composition, source, linear thermal expansion coefficient [10⁻⁶/K]
As2Se3 (amorphous), experimental, 24.6